Measurements on SnCl2(H2O)2 (298.15 K) yield a formation enthalpy of -945.4 kJ/mol. Measurements on RbWF6 yield a formation enthalpy of -2236 kJ/mol. Measurements on MgH2 (P42/mnm, rutile-type, from dissociation enthalpy, standard pressure) yield a formation enthalpy of -75 kJ/mol. By experiment, one obtains for VCl3 (R-3, BiI3 type) a formation enthalpy of -581 kJ/mol. By experiment, one obtains for ZrB2 (hexagonal, 298 K) a formation enthalpy of -305.4 kJ/mol. Measurements on PbO (288 K) yield a formation enthalpy of -219.8 kJ/mol. Measurements on MgAl2O4 (cubic) yield a formation enthalpy of -2315 kJ/mol. By experiment, one obtains for Ni3N (298 K) a formation enthalpy of 0.85 kJ/mol. By experiment, one obtains for Sr2SiO4 (monoclinic) a formation enthalpy of -2329 kJ/mol. Measurements on MgF2 (298 K) yield a formation enthalpy of -1127.7 kJ/mol. By experiment, one obtains for CrF3 (298 K) a formation enthalpy of -1159 kJ/mol. By experiment, one obtains for CaSO3(H2O)2 (298 K) a formation enthalpy of -1752.7 kJ/mol. By experiment, one obtains for TlNO3 (orthorhombic, 298 K) a formation enthalpy of -242 kJ/mol. By experiment, one obtains for Na2S4 (298.15 K) a formation enthalpy of -410 kJ/mol. By experiment, one obtains for Na3VO4 (hexagonal, 298 K) a formation enthalpy of -1756 kJ/mol. By experiment, one obtains for NaNH2 (298 K) a formation enthalpy of -118.8 kJ/mol.